formula & method & magnetic order \\
\hline
CoCO3 (canted, weak ferromagnetic moment) & experiment & antiferromagnetic \\
TmMn6Al6 (I4/mmm, ThMn12 type, rare-earth moments) & experiment & antiferromagnetic \\
NdS & experiment & antiferromagnetic \\
ScMnO3 & experiment & antiferromagnetic \\
Ca2WMnO6 (double perovskite, type II) & experiment & antiferromagnetic \\
RbFeCl3 (quasi-one-dimensional) & experiment & antiferromagnetic \\
TmAu2 (long-period modulated moment) & experiment & antiferromagnetic \\
Cr2O3 (R-3c, corundum type, spins along [001]) & experiment & antiferromagnetic \\
Fe3S (I-4, Fe3P type, tetragonal) & experiment & ferromagnetic \\
NpCu2Si2 (I4/mmm, ThCr2Si2 type) & experiment & ferromagnetic \\
Sr2YRuO6 (double perovskite, type I) & experiment & antiferromagnetic \\
BiFeO3 (perovskite, canted G-type with slowly rotating spiral) & experiment & antiferromagnetic \\
Fe1.45Ti0.55O3 (ceramic) & experiment & ferrimagnetic \\
GdTe3 (Cmcm) & experiment & antiferromagnetic \\
Pr6Fe13Sn (I4/mcm, ferromagnetic blocks coupled antiparallel, easy axis perpendicular to c) & experiment & antiferromagnetic \\
Sr4Ru3O10 (Ruddlesden-Popper n=3) & experiment & ferromagnetic \\
NdFeO3 (Pnma, powder, orthorhombic perovskite, weak ferromagnetism, spin reorientation near 170 K) & experiment & antiferromagnetic \\
Cu2MnAl (β, ordered Heusler) & experiment & ferromagnetic \\
ErS & experiment & antiferromagnetic \\
Pr0.67Ba0.22Sr0.11MnO3 (Pnma, orthorhombic perovskite) & experiment & ferromagnetic \\
TbScO3 (orthorhombic) & experiment & antiferromagnetic \\
NdBa2Cu3O6.1 (tetragonal) & experiment & antiferromagnetic \\
Ni2MnAl (Fm-3m, L2_1) & experiment & ferromagnetic \\
Fe11S12 (6c pyrrhotite, weak ferrimagnetism superimposed) & experiment & antiferromagnetic \\
Fe2Hf0.8Ta0.2 (becomes antiferromagnetic on heating) & experiment & ferromagnetic \\
UBi2 (tetragonal) & experiment & antiferromagnetic \\
CrBr3 (vacancy-ordered CdI2 type) & experiment & ferromagnetic \\
FeRh (low-temperature phase, transforms to ferromagnetic near room temperature) & experiment & antiferromagnetic \\
Pr0.1Sr0.9MnO3 (coexisting G-type and C-type phases, about 50:50) & experiment & antiferromagnetic \\
FeO(OH) (high-pressure form, InO(OH) type) & experiment & antiferromagnetic \\
MnPt (collinear) & experiment & antiferromagnetic \\
GdMn2 (Fd-3m, cubic Laves, antiferromagnetic Mn sublattice, canted Gd moments) & experiment & antiferromagnetic \\